Measurements on CuO (amorphous, white light) yield a refractive index of 2.84.

By experiment, one obtains for FeTa2O6 (P42/mnm, at 589 nm, tapiolite, in the basal plane) a refractive index of 2.27.

Measurements on Mg7(SiO4)2(OH)6 (P63, at 589 nm, phase A, greatest principal value) yield a refractive index of 1.649.

Measurements on HgO (at 589 nm, orthorhombic, least principal value, 298 K) yield a refractive index of 2.37.

Measurements on GaP (zincblende, 298 K) yield a refractive index of 3.17.

Measurements on Ag (at 1000 nm) yield a refractive index of 0.24.

Measurements on Al2O3 (at 4300 nm, in the basal plane) yield a refractive index of 1.68.

Measurements on Hg4N2SO4 (at 589 nm, gianellaite) yield a refractive index of 2.085.

Measurements on Ni (at 360 nm, 49.75° angle of incidence, magneto-optic measurement, 298 K) yield a refractive index of 1.52.

By experiment, one obtains for PbCrO4 (crocoite, mean over the principal directions) a refractive index of 2.42.

Measurements on CuSO4 (at 589 nm, orthorhombic, least principal value) yield a refractive index of 1.724.

By experiment, one obtains for GaAs (at 1100 nm) a refractive index of 3.4.